| compound | electron mobility [cm²/(V s)], experimental |
|---|---|
| Ga0.11In0.89As (3.6e+16 carriers per cm³, 300 K) | 17800 |
| PbTe (rock salt, 300 K) | 2100 |